Values from experiment

- Nb (for S, 1373 to 1773 K): diffusion prefactor D0 (experimental) 2600 cm²/s
- Tl (hcp, self-diffusion, for Tl, in the basal plane): diffusion prefactor D0 (experimental) 0.4 cm²/s
- Ca0.27Na0.73Al1.27Si2.73O8 (plagioclase, in air, for Sr): diffusion prefactor D0 (experimental) 0.0074 cm²/s
- Al (for Ga, 680 to 926 K): diffusion prefactor D0 (experimental) 0.49 cm²/s
- Ag (fcc, for Au): diffusion prefactor D0 (experimental) 0.26 cm²/s
- Ge (for Ni, 900 to 1200 K): diffusion prefactor D0 (experimental) 0.42 cm²/s
- Th0.999U0.001O2 (up to 90% dense, reactor irradiated, for I, 723 to 1373 K): diffusion prefactor D0 (experimental) 1.3e-07 cm²/s
- InP (for Cd, 1000 to 1200 K): diffusion prefactor D0 (experimental) 1.1e-07 cm²/s